{"formula": "Bi0.65Pb0.35Fe0.4Cr0.25Ti0.35O3 (R3, ceramic, B-site ordered double perovskite, rhombohedral R3)", "source": "experimental", "Curie-Weiss temperature [K]": -45}
{"formula": "FeSO4(NH4)2SO4(H2O)6 (Curie-Weiss fit to paramagnetic susceptibility)", "source": "experimental", "Curie-Weiss temperature [K]": -3}
{"formula": "Gd2Br2C2", "source": "experimental", "Curie-Weiss temperature [K]": -37}
{"formula": "Mg2MnRh5B2 (P4/mbm, Ti3Co5B2 type, Curie-Weiss fit above 160 K)", "source": "experimental", "Curie-Weiss temperature [K]": -130}
{"formula": "TmSb (Fm-3m, NaCl type)", "source": "experimental", "Curie-Weiss temperature [K]": -5}
{"formula": "UCu5 (F-43m, polycrystal, UNi5 type, annealed at 1210 K, fit with constant term)", "source": "experimental", "Curie-Weiss temperature [K]": -78}
{"formula": "Tm (polycrystal or average)", "source": "experimental", "Curie-Weiss temperature [K]": 2.3}
{"formula": "Ti0.258Co0.242Al0.500", "source": "experimental", "Curie-Weiss temperature [K]": -7}